Measured properties

formula & method & Knoop hardness [GPa] \\
\hline
Al2O3 (ceramic, 1 kg load, 99.5% purity, 3.9 g/cm3, grain size 6 um) & experiment & 14 \\
SiO2 (amorphous, 1 kg load) & experiment & 5.2 \\
BN (cubic, 100 g load) & experiment & 46 \\
B4C (approximate value) & experiment & 27 \\
Al2O3 (R-3c, sapphire) & experiment & 22 \\
SiC (500 gm load, approximate average over grain sizes, 298 K) & experiment & 23 \\
C (Fd-3m, (111) face, diamond, type I, load 4.9 N, along [1-10], 298 K) & experiment & 55 \\
C (Fd-3m, (110) face, diamond, type I, 1 kg load, along [110], 298 K) & experiment & 86 \\
EuB6 ((100) face, load 1960 mN, along [010]) & experiment & 18 \\
SiC (ceramic, 1.65 wt% Al additive, hot pressed 2200 C) & experiment & 19 \\
SiC (ceramic, mixed 4H and 6H, 2000 g load, 1 wt% C added, 0.38 wt% O in powder) & experiment & 21 \\
SiC (ceramic, 3.1 wt% Al2O3 additive, hot pressed 2000 C, mixed polytypes) & experiment & 20 \\
WC (hexagonal) & experiment & 21 \\
Al2O3 (ceramic, 1 kg load, 99.8% purity, 3.92 g/cm3, grain size 6 um) & experiment & 14 \\
Si3N4 (1 kg load) & experiment & 22 \\
BN (cubic, load 20 N) & experiment & 42 \\
AlN (ceramic, hot pressed, typical value) & experiment & 14 \\
LiNbO3 ((11-20) face, long edge of indenter along [0001], along c, 298 K) & experiment & 6.5 \\
TiB2 (ceramic, hot-pressed, HK4) & experiment & 17 \\
Al2O3 (R-3c, corundum, approximate guide value, abrasive grain) & experiment & 20 \\
B4.3C (HK0.1, surface perpendicular to c, 298 K) & experiment & 37 \\
SiC (black abrasive grain, 98.25 wt% SiC) & experiment & 25 \\